## Fe (Fm-3m, austenite, chemical diffusion at 0.1 wt% C, for C, 1273 K)
Experimental results
diffusion coefficient: 2.55e-07 cm²/s

## Ca5(PO4)3F (fluorapatite, diffusing as phosphate ions, for P, in the basal plane, 1700 K)
Experimental results
diffusion coefficient: 3.6e-12 cm²/s